Measured properties

formula & method & melting point [°C] \\
\hline
NaBr & experiment & 757 \\
YbTl4Se3 (incongruent, peritectic) & experiment & 350 \\
In (face-centred tetragonal) & experiment & 156.4 \\
Tl2GeSe2 (incongruent) & experiment & 457 \\
Pb3Ge2O7 (incongruent) & experiment & 715 \\
Ti3Ir (βW type, incongruent) & experiment & 1515 \\
K2CO3 & experiment & 891 \\
NaCl & experiment & 801 \\
Co2Al5 (incongruent) & experiment & 1170 \\
Cu2CdSn3S8 (tetragonal, incongruent) & experiment & 818 \\
In2ZnI4 (α) & experiment & 260 \\
P5N5F10 & experiment & -50 \\